Reported measurements

- Cu0.963Si0.037 (intrinsic fault, 298 K): stacking-fault energy (lab-measured) 0.025 J/m²
- Si (diamond): stacking-fault energy (lab-measured) 0.05 J/m²
- Au (intrinsic fault): stacking-fault energy (lab-measured) 0.032 J/m²
- Cu0.976Si0.024: stacking-fault energy (lab-measured) 0.029 J/m²